[lab-measured] PbI2 (298 K): standard entropy = 175.18 J/(mol K)
[lab-measured] C (Fd-3m, diamond, 298 K): standard entropy = 2.378 J/(mol K)
[lab-measured] PtF6 (cubic): standard entropy = 235.6 J/(mol K)
[lab-measured] Mg(NO3)2(H2O)6 (298 K): standard entropy = 463 J/(mol K)
[lab-measured] ThSi (orthorhombic, 298 K): standard entropy = 58.2 J/(mol K)
[lab-measured] GeSe (298 K): standard entropy = 78.241 J/(mol K)
[lab-measured] CaAl2Si2O8 (anorthite, 298 K): standard entropy = 199 J/(mol K)
[lab-measured] MnCl2 (298 K): standard entropy = 118.3 J/(mol K)
[lab-measured] PbCl2: standard entropy = 138 J/(mol K)
[lab-measured] Mn3O4 (298 K): standard entropy = 155.6 J/(mol K)
[lab-measured] Pb2O3 (298.15 K): standard entropy = 152 J/(mol K)
[lab-measured] AuCl3 (monoclinic, 298 K): standard entropy = 164.4 J/(mol K)
[lab-measured] KAl3(SO4)2(OH)6 (alunite, synthetic, almost stoichiometric, 298 K): standard entropy = 328 J/(mol K)
[lab-measured] BaBr2 (298 K): standard entropy = 146.44 J/(mol K)
[lab-measured] Tl2S: standard entropy = 163 J/(mol K)
[lab-measured] Ag2SO4 (298 K): standard entropy = 199.9 J/(mol K)